When CoGa2O4 (Fd-3m, spinel) is measured, the unit cell is a = 8.326 Å.
Researchers measured Ca4Er6Si6O24(OH)2 (apatite, hydrothermally synthesized) and found that its unit cell is a = 9.38 Å, c = 6.78 Å.
Researchers measured Zn3P2 (tetragonal) and found that its unit cell is a = 8.113 Å, c = 11.473 Å.
When Ca2ZnSi2O7 (hardystonite) is measured, the unit cell is a = 7.83 Å, c = 4.99 Å.
Researchers measured Si3N4 (P63/m, β) and found that its unit cell is a = 7.608 Å, c = 2.911 Å.
Researchers measured Cu0.84Zn1.16(OH)AsO4 (andalusite type) and found that its unit cell is b = 8.52 Å, c = 5.99 Å.
When NiAs2 (pararammelsbergite) is measured, the unit cell is a = 5.75 Å, b = 5.82 Å, c = 11.428 Å.
Researchers measured Gd (hexagonal) and found that its unit cell is a = 3.64 Å.
When Cu15Si4 (cubic) is measured, the unit cell is a = 9.694 Å.
When K2NaBi(NO2)6 (cubic) is measured, the unit cell is a = 10.88 Å.
Researchers measured YbAl2 (Fd-3m, Cu2Mg type) and found that its unit cell is a = 7.877 Å.
When CeRhSi3 (I4mm, BaNiSn3 type) is measured, the unit cell is a = 4.269 Å.
When AlAsO4 (orthorhombic) is measured, the unit cell is a = 7.16 Å, b = 7.15 Å, c = 7.11 Å.
Researchers measured PdCu3 (cubic) and found that its unit cell is a = 3.697 Å.
When SrCo2Ti2Fe8O19 (P63/mmc, film, M-type hexaferrite, site-distribution parameter delta = 0) is measured, the unit cell is a = 5.87 Å, c = 23.05 Å.
Researchers measured Bi2Sr2Ca2Cu3O10 (film, Bi-2223, Pb-doped, c-axis film on MgO, annealed 2 h at 860 C) and found that its unit cell is c = 36.8 Å.
When WC is measured, the unit cell is a = 2.906 Å, c = 2.837 Å.
When FeSi2 (film, S (cubic)) is measured, the unit cell is a = 2.7 Å.
When NbSn2 (CuMg2 type, orthorhombic) is measured, the unit cell is c = 19.152 Å.
When Cu2O (cP6) is measured, the unit cell is a = 4.26 Å.
Researchers measured TiN (film, fcc, sputtered film) and found that its unit cell is a = 4.22 Å.
Researchers measured (NH4)2SiF6 (P-3m1, bararite) and found that its unit cell is a = 5.77 Å, c = 4.78 Å.
When AuNa2 (tI12) is measured, the unit cell is a = 7.41 Å.
Researchers measured V2N (β, hexagonal, beta phase, range VN0.37 to VN0.493) and found that its unit cell is a = 4.91 Å, c = 4.55 Å.
Researchers measured Zn5CaFe2(AsO4)6(H2O)14 (fahleite) and found that its unit cell is a = 6.4 Å, b = 11.72 Å, c = 21.9 Å.
Researchers measured NdFeO3 (orthorhombic) and found that its unit cell is a = 5.453 Å, b = 5.584 Å, c = 7.768 Å.
Researchers measured Fe0.943Ni0.057 (Im-3m, bcc (A2)) and found that its unit cell is a = 2.87 Å.
When Ta2Al (P42/mnm, Nb2Al type) is measured, the unit cell is a = 9.828 Å, c = 5.232 Å.
When KCuF3 (powder, tetragonal distorted perovskite, larger tetragonal cell, 298 K) is measured, the unit cell is a = 5.855 Å, c = 7.85 Å.
When Ca0.82Ce0.24Nb0.90Ta0.62Ti0.50O6 (vigezzite, Pmnb setting) is measured, the unit cell is a = 7.559 Å, b = 11.028 Å, c = 5.36 Å.
When Ce3Si6N11 (tetragonal) is measured, the unit cell is a = 10.14 Å, c = 4.84 Å.
Researchers measured AgPt3 (γ, cP4) and found that its unit cell is a = 3.9 Å.